Measurements on BaSi2O5 (monoclinic) yield a unit cell of a = 23.206 Å, b = 4.661 Å, c = 13.613 Å.
By experiment, one obtains for TaN (P-6m2, WC type, formed under pressure) a unit cell of a = 2.933 Å, c = 2.864 Å.
Measurements on PbSbO2Cl (nadorite) yield a unit cell of a = 5.6 Å, b = 5.44 Å, c = 12.22 Å.
Measurements on Lu5Rh4Ge10 (P4/mbm, Sc5Co4Si10 type) yield a unit cell of a = 12.85 Å, c = 4.208 Å.
By experiment, one obtains for H2O (P63/mmc, ice Ih, 123 K) a unit cell of a = 4.496 Å, c = 7.33 Å.
Measurements on KFeF3 (perovskite, cubic, 298 K) yield a unit cell of a = 4.122 Å.
By experiment, one obtains for KSrCO3F (P-62m, hexagonal) a unit cell of a = 5.26 Å, c = 4.696 Å.
Measurements on ZnO (P63mc, wurtzite) yield a unit cell of a = 3.242 Å, c = 5.188 Å.
By experiment, one obtains for H2 (P63/mmc, hcp, 14 K) a unit cell of a = 3.78 Å, c = 6.16 Å.
By experiment, one obtains for CdSO4 (orthorhombic) a unit cell of a = 4.709 Å, b = 6.562 Å, c = 4.694 Å.
Measurements on V2O5 (orthorhombic) yield a unit cell of a = 3.563 Å, b = 11.51 Å, c = 4.369 Å.
Measurements on Mn (Im-3m, δ-Mn (bcc), phase stable above 1408 K) yield a unit cell of a = 3.081 Å.